- Co(OH)2 (CdI2 type, for Co-O): bond length (measured) 2.1 Å
- SnS (herzenbergite, shortest of several Sn-S distances, for Sn-S): bond length (measured) 2.6 Å
- Hg2F2 (tetragonal, for Hg-Hg): bond length (measured) 2.5 Å
- Mg2SiO4 (β (wadsleyite), average, Mg3 site, for Mg-O): bond length (measured) 2.1 Å
- LiAg3O2 (Ibam, for Li-O): bond length (measured) 2 Å
- In2.9Mo15Se19 (P63/m, shortest Mo-Se distance, for Mo-Se): bond length (measured) 2.5 Å
- Lu3Fe5O12 (Ia-3d, garnet, tetrahedral site, for Fe-O): bond length (measured) 1.9 Å
- Na4OBr2 (I4/mmm, anti-K2NiF4 type, for Na-O): bond length (measured) 2.3 Å
- PdO (P42/mmc, PtS type, for Pd-O): bond length (measured) 2 Å
- Na24In5O15 (I-43m, for In-In): bond length (measured) 2.7 Å
- MnP4 (triclinic 6-layer (6L), average, P atoms with three P neighbours, for P-P): bond length (measured) 2.2 Å
- PbO (α, red, tetragonal, for Pb-O): bond length (measured) 2.3 Å
- Fe7W6 (R-3m, μ, shortest Fe-W distance, for Fe-W): bond length (measured) 2.6 Å
- Ca2SrSc6O12 (P63/m, for Ca-O): bond length (measured) 2.3 Å
- AuCl3 (terminal Au(III)-Cl in Au2Cl6 units, for Au-Cl): bond length (measured) 2.2 Å
- Zr0.82Y0.18O1.91 (cubic, for Y-O): bond length (measured) 2.3 Å
- Sn (white, for Sn-Sn): bond length (measured) 3 Å
- PdSe (Pd(2) site, for Pd-Se): bond length (measured) 2.4 Å
- HfNa5As3 (P21/c, Na5SiP3 type, terminal As, for Hf-As): bond length (measured) 2.6 Å
- Na8(AlGeO4)6Cl2 (sodalite, for Ge-O): bond length (measured) 1.7 Å
- Mn (I4/mmm, A6, for Mn-Mn): bond length (measured) 2.6 Å
- NaF (for Na-F): bond length (measured) 2.3 Å
- RbHSeO4 (O acting as H-bond acceptor, for Se-O): bond length (measured) 1.6 Å
- P4S7 (longer of two P-S bond types, for P-S): bond length (measured) 2.1 Å